InP | measured | electron mass 0.073 m_e
Si (density-of-states, single valley, geometric mean of longitudinal and transverse) | measured | electron mass 0.32 m_e
AlAs (300 K) | measured | electron mass 0.35 m_e
HgTe (1.2e+18 carriers per cm³, at Fermi level, degenerate n-type, 4 K) | measured | electron mass 0.043 m_e
InSb (F-43m, zincblende) | measured | electron mass 0.0137 m_e
Si (Fd-3m, diamond, 298 K) | measured | electron mass 1.1 m_e
SiC (lightly doped, 300 K) | measured | electron mass 0.6 m_e
InP (at zone centre, band edge) | measured | electron mass 0.077 m_e
PbTe (n-type, band edge, L-point ellipsoid, transverse, 1.2 to 4.2 K) | measured | electron mass 0.024 m_e
Si (cyclotron mass, magnetic field along [111], 4.2 K) | measured | electron mass 0.29 m_e
CuCl (cubic (Td)) | measured | electron mass 0.4 m_e
GaP (conductivity mass, X minimum) | measured | electron mass 0.35 m_e
AgBr (polaron mass) | measured | electron mass 0.289 m_e
Mg2Sn (density-of-states) | measured | electron mass 0.37 m_e
P (black phosphorus, cyclotron mass, field perpendicular to bc plane, 1.3-3.2 meV) | measured | electron mass 0.103 m_e
Si (cyclotron mass, valleys with long axis at 90 degrees, along [100]) | measured | electron mass 0.43 m_e
InSb | measured | electron mass 0.01 m_e
CdS | measured | electron mass 0.208 m_e
ZnTe (F-43m, zincblende, density-of-states, 300 K) | measured | electron mass 0.13 m_e
Ge (transverse, 300 K) | measured | electron mass 0.0823 m_e
HgS0.05Se0.95 (n-type, 4 to 6e17 cm-3 at 77 K) | measured | electron mass 0.007 m_e
InP (F-43m, zincblende, low temperature) | measured | electron mass 0.0803 m_e
KI (polaron mass, low temperature) | measured | electron mass 0.536 m_e
Ga0.27In0.73As0.60P0.40 | measured | electron mass 0.053 m_e